In the laboratory, CrB2 (298.15 K) shows a heat capacity of 53.64 J/(mol K). In the laboratory, Na2SiO3 (298 K) shows a heat capacity of 112 J/(mol K). In the laboratory, Hg2Cl2 (298 K) shows a heat capacity of 101.6 J/(mol K). In the laboratory, Zn (rolled, mean 0-100 C, 273 to 373 K) shows a heat capacity of 26.2 J/(mol K).